Values from experiment

Na (Debye-function fit to heat capacity data, calorimetric) by measurement -> Debye temperature 172 K
KNiF3 (Pm-3m, perovskite, Hill average of measured single-crystal constants, elastic, 298 K) by measurement -> Debye temperature 478 K
Ge (calorimetric, 273.2 K) by measurement -> Debye temperature 348 K
Mn (fit where Cv is about half the Dulong-Petit value, calorimetric) by measurement -> Debye temperature 400 K
Ag (fcc) by measurement -> Debye temperature 225 K
Bi by measurement -> Debye temperature 120 K
H (solid, para-hydrogen) by measurement -> Debye temperature 115 K
Ne (solid, limit as T approaches 0 K) by measurement -> Debye temperature 75 K
Mg2SiO4 (forsterite, from room-temperature elastic moduli, elastic, 298 K) by measurement -> Debye temperature 757 K
Nb3Sn by measurement -> Debye temperature 230 K
Ag (from elastic constants, T to 0 K, elastic) by measurement -> Debye temperature 226 K
Ti (moderate-temperature value) by measurement -> Debye temperature 380 K
Al (elastic) by measurement -> Debye temperature 428.2 K
V (low-temperature limit) by measurement -> Debye temperature 400 K
Hg (solid, fit over the temperature range, calorimetric, 31 to 232 K) by measurement -> Debye temperature 97 K
SiO2 (hexagonal, elastic) by measurement -> Debye temperature 602 K
K (bcc, 298 K) by measurement -> Debye temperature 100 K
Al (fcc, at T near the Debye temperature, diffraction) by measurement -> Debye temperature 400 K
Ta (from the -2 moment of the phonon spectrum (Debye-Waller type)) by measurement -> Debye temperature 235 K
ZnS (hexagonal, measured at about half the Debye temperature) by measurement -> Debye temperature 336 K
TiSi2 (Bloch-Grüneisen fit, current along given direction, along [010], resistivity) by measurement -> Debye temperature 520 K
Bi2Se3 (0 K) by measurement -> Debye temperature 182 K
Al (low-temperature limit, from lattice heat capacity, calorimetric, 0 K) by measurement -> Debye temperature 428 K
Al2O3 (R-3c, sapphire) by measurement -> Debye temperature 1041 K
FeSi2.3 (calorimetric) by measurement -> Debye temperature 533 K
KCl (from elastic data, averaged over directions, elastic, 3 K) by measurement -> Debye temperature 246 K
In (tetragonal) by measurement -> Debye temperature 108 K
Mg (fitted to room-temperature data, calorimetric, 298 K) by measurement -> Debye temperature 318 K
Nb (bulk value) by measurement -> Debye temperature 281 K
Ba8Zn7.7Ge38.3 (clathrate) by measurement -> Debye temperature 226 K
KI (calorimetric) by measurement -> Debye temperature 115 K
EuS (Fm-3m, NaCl type, diffraction, 298 K) by measurement -> Debye temperature 205 K